PrNiSi2 (Cmcm, CeNiSi2 type, for Pr) | measured | effective paramagnetic moment 3.5 μB
Na2NpO4 (α, for Np, 200 to 300 K) | measured | effective paramagnetic moment 0.48 μB
Mn2P2O7 (fit 195-770 K, for Mn) | measured | effective paramagnetic moment 6 μB
MnS (Fm-3m, α, B1, for Mn) | measured | effective paramagnetic moment 5.6 μB